Laboratory data

## InP (F-43m, zincblende, intrinsic or unintentionally doped, 300 K)
Experimental results
hole mobility: 200 cm²/(V s)